Laboratory data

CsH3(SeO4)2 (Se-OH bond, H2SeO4 unit, for Se-O) by measurement -> bond length 1.686 Å
CeNiSi2 (Cmcm, CeNiSi2 type, for Si-Si) by measurement -> bond length 2.484 Å
Cd (P63/mmc, hcp, for Cd-Cd) by measurement -> bond length 2.972 Å
CrB (Cmcm, CrB type, oC8, for B-B) by measurement -> bond length 1.74 Å
Am (α, hP4, for Am-Am, 298 K) by measurement -> bond length 3.451 Å
Ce2Te3 (average, coordination number 8, for Ce-Te) by measurement -> bond length 3.31 Å
ZnS (F-43m, sphalerite, for Zn-S) by measurement -> bond length 2.351 Å
K3Cr(CN)3(O2)2 (P2/c, monoclinic, shorter of two Cr-O distances, for Cr-O) by measurement -> bond length 1.88 Å
Cs2CuBr4 (Pnma, orthorhombic, Br(3) site, for Cu-Br) by measurement -> bond length 2.354 Å
Ni21In2P6 (Fm-3m, C6Cr23 type, for Ni-In) by measurement -> bond length 2.583 Å
La0.88Ce0.12MnO3 (Pnma, orthorhombic perovskite, Mn-O1 bond, for Mn-O) by measurement -> bond length 1.9647 Å
BaSi2 (P-3m1, high-pressure form, EuGe2 type, for Si-Si) by measurement -> bond length 2.45 Å
Ta (Im-3m, bcc, for Ta-Ta, 298 K) by measurement -> bond length 2.86 Å
Y0.8Pr0.2Ba2Cu3O7 (orthorhombic, Y-O(3) bond, shared Y/Pr site, for Y-O) by measurement -> bond length 2.397 Å
Pt(NH3)4Pt(NH3)4Br2(HSO4)4 (for Pt-N) by measurement -> bond length 2.059 Å
GaRb3P2 (Pbca, ring bond, for Ga-P) by measurement -> bond length 2.376 Å
AuSb2 (cubic, for Sb-Sb) by measurement -> bond length 2.86 Å
CaAl2Si2O8 (anorthite, mean of four bonds, tetrahedral Al site 0z00, for Al-O) by measurement -> bond length 1.747 Å
NdTe3 (Cmcm, NdTe3 type, for Te-Te) by measurement -> bond length 3.08 Å
Bi2Te2S (for Bi-Te) by measurement -> bond length 3.11 Å
Mn3B4 (Immm, Ta3B4 type, within one half of the boron double chain, for B-B) by measurement -> bond length 1.75 Å
RbBr (for Rb-Br) by measurement -> bond length 3.418 Å
La0.60Ba0.40MnO3 (perovskite, for Mn-O) by measurement -> bond length 1.9548 Å
CrF4 (shortest (terminal) of three M-X distances in the MX6 octahedron, for Cr-F) by measurement -> bond length 1.677 Å
Pb (for Pb-Pb) by measurement -> bond length 3.48 Å
Cu(N3)2 (second azide ion, one bond, for N-N) by measurement -> bond length 1.213 Å
As2O5 (octahedral AsO6 units, for As-O) by measurement -> bond length 1.82 Å
GeCl4 (intramolecular bond in molecular crystal, for Ge-Cl) by measurement -> bond length 2.096 Å
AlSb (for Al-Sb) by measurement -> bond length 2.656 Å
CaAlBO4 (Ccc2, mean distance in coordination polyhedron, for B-O) by measurement -> bond length 1.38 Å
H3PO4 (the one short P-O bond, for P-O) by measurement -> bond length 1.52 Å
K3Mo2(SO4)4(H2O)3.5 (for Mo-Mo) by measurement -> bond length 2.16 Å